formula, source, cohesive energy [kJ/mol]
K, measured, 90.8
"Ce (enthalpy of atomization at room temperature, 298 K)", measured, 419
Am (0 K), measured, 264
Pt (0 K), measured, 564
"Pd (Fm-3m, fcc)", measured, 380.16
"Sc (atomization enthalpy at 0 K, 0 K)", measured, 376
"Pb (enthalpy of atomization of the standard state, 298 K)", measured, 197
Li (sublimation enthalpy), measured, 159.3
"Tl (P63/mmc, A3 (hcp), enthalpy of sublimation at 298 K, 298 K)", measured, 181
"Ho (standard enthalpy of atomisation from the element's standard state, not 0 K energy)", measured, 301
"Cr (Im-3m, bcc, standard enthalpy of atomization, 298 K)", measured, 397
"Co (enthalpy of formation of monatomic gas at 298 K, 298 K)", measured, 428.4
BaO, measured, 984
"Ga (heat of sublimation at 25 C, 298 K)", measured, 285
Fe (enthalpy of sublimation), measured, 415.5
"Y (atomisation enthalpy at 298.15 K, 298 K)", measured, 421.3
"Eu (standard enthalpy of atomization, 298 K)", measured, 175.3
"Mo (enthalpy of formation of the gas at 298 K, 298 K)", measured, 658.1
"Os (enthalpy of atomisation at 298 K, 298 K)", measured, 783
"Tm (enthalpy of atomization from standard state, 298 K)", measured, 232
"Th (Fm-3m, face-centered cubic, enthalpy of vaporization at 298 K, 298 K)", measured, 597
Ca (molar sublimation enthalpy), measured, 176.2
Li (standard enthalpy of sublimation), measured, 160.7
"Al (enthalpy of atomisation at 298.15 K, 298 K)", measured, 326.4
"Cr (enthalpy of atomisation at 25 C, 298 K)", measured, 397
"Mg(OH)2 (enthalpy of atomisation at 298 K, 298 K)", measured, 2005.9
Lu (heat of sublimation), measured, 427.4
Y (sublimation enthalpy), measured, 420
"C (Fd-3m, diamond, approximate value)", measured, 710
"U (standard enthalpy of atomisation from the element's standard state, not 0 K energy)", measured, 535
"Tb (standard enthalpy of atomization, 298 K)", measured, 388.7
K (standard atomisation enthalpy), measured, 89